composition, source, resistivity [μΩ cm]
"Ti0.8508Mo0.1492 (β, quenched from 1000 C, 77.3 K)", lab-measured, 120
"Mg67Zn33 (amorphous, melt-spun metallic glass, 293 K)", lab-measured, 50.3
"TiB2 (ceramic, conductivity, hot-pressed, 99.5% dense)", lab-measured, 10
"Zn (commercial purity, typical value, 298 K)", lab-measured, 6
"Be (polycrystal, hexagonal, annealed near 1000 K, total resistivity, 293 K)", lab-measured, 3.2
"Cu (polycrystal, electrodeposited, pyrophosphate bath, after annealing)", lab-measured, 1.7
Pt (293 K), lab-measured, 10
"Cu0.905Pd0.095 (polycrystal, 400 K)", lab-measured, 10.36
Fe0.990Ni0.010 (293 K), lab-measured, 12
"Ni2MnGa (commercial magnetic shape memory alloy, nominal composition)", lab-measured, 70
Cu (electrical conductivity), lab-measured, 1.74
Pd0.5822Cu0.4178, lab-measured, 44.7
"ZrSi2 (film, formed by reacting metal on polysilicon)", lab-measured, 37
"Tc (hexagonal, electrical conductivity, 300 K)", lab-measured, 22
Au0.1526Pd0.8474 (400 K), lab-measured, 23.19
"Ni (conductivity, pure, 368 K)", lab-measured, 11.1
Mo54Ru36B10 (amorphous), lab-measured, 130
"Rh (fcc, 273 K)", lab-measured, 4.15
VC (cubic face-centered), lab-measured, 76
"Na (residual resistivity subtracted, 80 K)", lab-measured, 0.805
Cr23C6 (298 K), lab-measured, 126.9
"Ir (temperature-dependent part, residual 0.10 uohm cm subtracted, 273 K)", lab-measured, 4.65
Ti70Ni30 (amorphous), lab-measured, 215
Pt0.816Mo0.184, lab-measured, 85.5